Values from experiment

Measurements on Na2B4O7(H2O)10 (borax, printed as specific gravity) yield a density of 1.7 g/cm³.

Measurements on VC (Fm-3m, NaCl type) yield a density of 5.7 g/cm³.

Measurements on Cu6Hg0.973SiS5.973 (cubic) yield a density of 5.416 g/cm³.

Measurements on Cu2GeS3 (low-temperature) yield a density of 4.46 g/cm³.

By experiment, one obtains for K0.126Tl0.874Al(SO4)2(H2O)12 (292 K) a density of 2.246 g/cm³.

Measurements on Na3AlF6 (cryolite, printed as specific gravity) yield a density of 3 g/cm³.

By experiment, one obtains for K2MgF4 a density of 2.88 g/cm³.

By experiment, one obtains for V2O3 (R-3c, corundum, given as specific gravity) a density of 4.87 g/cm³.